Reported measurements

## TaGe0.5Si1.5 (298 K)
Measured results
thermal conductivity: 0.24 W/(cm K)

## BaTi2O5 (394.3 K)
Measured results
thermal conductivity: 0.0304 W/(cm K)

## Y (P63/mmc, hcp, 271 K)
Measured results
thermal conductivity: 0.146 W/(cm K)

## C (graphite, pyrolytic, parallel to layer planes, in the basal plane, 273.2 K)
Measured results
thermal conductivity: 21.3 W/(cm K)

## PuO2 (Fm-3m, fluorite, 573 K)
Measured results
thermal conductivity: 0.06 W/(cm K)

## Cu (purity at least 99.9%, 1200 K)
Measured results
thermal conductivity: 3.42 W/(cm K)

## Al6Si2O13 (polycrystal, mullite, electrocast, aligned needles, in the basal plane, 392.2 K)
Measured results
thermal conductivity: 0.0243 W/(cm K)

## LaF3 (tysonite)
Measured results
thermal conductivity: 0.051 W/(cm K)

## Nb (1800 K)
Measured results
thermal conductivity: 0.719 W/(cm K)

## Al (purity at least 99.9%, 500 K)
Measured results
thermal conductivity: 2.37 W/(cm K)

## C (Fd-3m, film, diamond, CVD film, approximate)
Measured results
thermal conductivity: 20 W/(cm K)

## MgF2 (293 K)
Measured results
thermal conductivity: 0.151 W/(cm K)

## Ge (n-type, 300 K)
Measured results
thermal conductivity: 0.55 W/(cm K)

## Bi2Te3 (p-type, 298 K)
Measured results
thermal conductivity: 0.021 W/(cm K)

## Cu (99.999+% pure, recommended value, 100 K)
Measured results
thermal conductivity: 4.83 W/(cm K)

## ZnO (P63mc, wurtzite, along a)
Measured results
thermal conductivity: 0.595 W/(cm K)